Reported measurements

Experiment gives InSb (concentration dependence not taken into account, for Cd) an activation energy of diffusion of 1.1 eV.
Experiment gives GaAs (for Ge, 923 to 1123 K) an activation energy of diffusion of 2.1 eV.
Experiment gives AgAl11O17 (β-Al2O3, self-diffusion, Ag-rich Ag1+xAl11O17, for Ag, 503 to 623 K) an activation energy of diffusion of 0.18 eV.
Experiments find that W (for U) has an activation energy of diffusion of 4.3 eV.
Experiments find that V6C5 (disordered V6C5, for C, 1973 to 2473 K) has an activation energy of diffusion of 3.7 eV.
Experiments find that Ni (dilute Co, for Co) has an activation energy of diffusion of 3 eV.
Experiment gives PbSe (undoped, congruently subliming composition, for Se, 623 to 1123 K) an activation energy of diffusion of 0.63 eV.
Experiments find that Ge (for B, along [111], 1023 to 1173 K) has an activation energy of diffusion of 4.5 eV.
Experiment gives GaAs (interstitial-substitutional pairing, for Li) an activation energy of diffusion of 1 eV.
Experiment gives V3Ga (Pm-3n, A15, for V, 1298 to 1449 K) an activation energy of diffusion of 4.3 eV.
Experiment gives Fe (γ, for Ni) an activation energy of diffusion of 2.9 eV.
Experiment gives Fe0.5Co0.5 (bcc, disordered, for Co, 1068 to 1218 K) an activation energy of diffusion of 2.6 eV.
Experiments find that Cd (P63/mmc, hcp, for Cd) has an activation energy of diffusion of 0.83 eV.
Experiment gives Fe (Fm-3m, γ, for C) an activation energy of diffusion of 1.5 eV.
Experiment gives Ni (free diffusion, for H) an activation energy of diffusion of 0.41 eV.
Experiment gives Si (Fd-3m, diamond, lattice self-diffusion, for Si) an activation energy of diffusion of 5 eV.
Experiments find that Li (self-diffusion in 7Li, for Li) has an activation energy of diffusion of 0.56 eV.
Experiments find that FeO (for Fe, 1048 to 1373 K) has an activation energy of diffusion of 1.1 eV.
Experiments find that Fe (bcc, for Si) has an activation energy of diffusion of 2.1 eV.
Experiment gives Ag (mono-vacancy contribution, from analysis of several experimental data sets, for Ag) an activation energy of diffusion of 1.8 eV.
Experiment gives KI (for Xe, 293 to 573 K) an activation energy of diffusion of 1.4 eV.
Experiment gives KCl (for Cs, 843 to 1023 K) an activation energy of diffusion of 1.8 eV.
Experiments find that GaAs (interstitial, for Cu, 673 K) has an activation energy of diffusion of 0.53 eV.
Experiments find that Ta (for Fe, 1203 to 1513 K) has an activation energy of diffusion of 3.1 eV.
Experiment gives NbC0.87 (for Nb, 2373 to 2673 K) an activation energy of diffusion of 6.1 eV.
Experiment gives Sn (polycrystal, for Sn, 403 to 498 K) an activation energy of diffusion of 0.97 eV.
Experiment gives SiO2 (amorphous, film, diffusing as water, for H2O) an activation energy of diffusion of 0.8 eV.
Experiments find that Ni (lattice self-diffusion, coarse-grained, for Ni) has an activation energy of diffusion of 3 eV.
Experiments find that Ag0.68Cd0.32 (for Ag) has an activation energy of diffusion of 1.6 eV.
Experiments find that GaAs (for Ag, 700 to 1250 K) has an activation energy of diffusion of 0.8 eV.
Experiments find that Ti (P63/mmc, α, for H) has an activation energy of diffusion of 0.54 eV.
Experiments find that InAs (Zn concentration 4.5e19 per cm3, for Zn, 873 to 1173 K) has an activation energy of diffusion of 0.96 eV.